Reported measurements

compound & method & density [g/cm³] \\
\hline
Sr0.95La0.05F2.05 (Fm-3m, fluorite, directly measured, not X-ray density) & experiment & 4.36 \\
Sc2Si2O7 (Fd-3m, pyrochlore) & experiment & 4.28 \\